According to lab measurements, Nb0.1Mo0.9 (Im-3m, bcc) has a superconducting temperature of 0.36 K.
According to lab measurements, Lu2C3 has a superconducting temperature of 15 K.
In the laboratory, (MoReRu)0.25(PdPt)0.125 (P63/mmc, hcp) shows a superconducting temperature of 2.2 K.
According to lab measurements, YBa2Cu3O7 (film, onset, on polycrystalline YSZ tape) has a superconducting temperature of 90 K.